Measured properties

- Ni(IO3)2 (298 K): standard entropy (measured) 51 cal/(mol K)
- SrZrO3 (298 K): standard entropy (measured) 28 cal/(mol K)
- NaAlSi3O8 (albite, 298 K): standard entropy (measured) 50 cal/(mol K)
- SiO2 (quartz II, 298 K): standard entropy (measured) 10 cal/(mol K)
- Dy (hcp, 298 K): standard entropy (measured) 18 cal/(mol K)
- CaSiO3 (pseudowollastonite (α), 298 K): standard entropy (measured) 21 cal/(mol K)
- CrSi (298 K): standard entropy (measured) 10 cal/(mol K)
- FeCl2 (298 K): standard entropy (measured) 29 cal/(mol K)
- GaP (298 K): standard entropy (measured) 12 cal/(mol K)
- As2Se3 (298 K): standard entropy (measured) 46 cal/(mol K)
- Fe (α, 298 K): standard entropy (measured) 6.5 cal/(mol K)
- CaMoO3 (298 K): standard entropy (measured) 25 cal/(mol K)
- TiB2 (298 K): standard entropy (measured) 6.8 cal/(mol K)
- Ta2C (298 K): standard entropy (measured) 21 cal/(mol K)
- BeBr2 (298 K): standard entropy (measured) 25 cal/(mol K)
- La2O3 (298 K): standard entropy (measured) 31 cal/(mol K)
- Al2SiO5 (kyanite): standard entropy (measured) 21 cal/(mol K)
- RbBO2 (298 K): standard entropy (measured) 23 cal/(mol K)
- Nd2O3 (hexagonal, 298 K): standard entropy (measured) 38 cal/(mol K)
- Na2Si2O5 (crystalline, 298 K): standard entropy (measured) 39 cal/(mol K)
- GaP (298 K): standard entropy (measured) 12 cal/(mol K)
- LiNO2 (298 K): standard entropy (measured) 23 cal/(mol K)
- MgSiO3 (298 K): standard entropy (measured) 16 cal/(mol K)
- W (298 K): standard entropy (measured) 7.8 cal/(mol K)